composition, source, linear thermal expansion coefficient [10⁻⁶/K]
"U (α, along b, 298 to 598 K)", measured, -2.4
"ZrScMo2VO12 (Pbcn, ceramic, orthorhombic, 150 to 675 K)", measured, -3.25
"La4Ni3O10 (Ruddlesden-Popper, 298 to 1173 K)", measured, 13.2
"CaLa2S4 (ceramic, described as glass-ceramic)", measured, 14.7
"BaMg0.33333Ta0.66667O3 (cubic perovskite, 300 K)", measured, 9
Al18B4O33 (298 to 1273 K), measured, 4.2
"Zr2(WO4)(PO4)2 (ceramic, sintered without MgO)", measured, -2.325
"Ce0.9Zr0.1O2 (Fm-3m, fluorite, 293 to 1473 K)", measured, 13.7
"C (polycrystal, graphite, 273 to 373 K)", measured, 8.8
"SrZr4P6O24 (ceramic, sintered at 1673 K for 1 h after drying, 293 to 1073 K)", measured, 1.89
CuCo2O4 (spinel), measured, 11.49
TaN (hcp), measured, 3.6
"Al6Si2O13 (mullite, fused mullite, along b)", measured, 5.6
Al (approximate experimental value), measured, 24
"KY(WO4)2 (C2/c, along m (optical indicatrix axis))", measured, 10.3
Te (298 K), measured, 16.77
"C (graphite, pyrolytic graphite, along c, 298 K)", measured, 28
"LiB3O5 (along a, 773 K)", measured, 71.6
"SiO2 (amorphous, fused silica, 73 K)", measured, -0.6
"LaSrAlO4 (I4/mmm, powder, K2NiF4 type, along a, 298 to 1273 K)", measured, 9.43
"LiZr2(PO4)3 (mean linear coefficient, 73 to 773 K)", measured, -4
Th0.9Ba0.1O1.9 (293 to 1173 K), measured, 9.65
UO2 (298 K), measured, 9.75
Ti (99.0% pure), measured, 8.46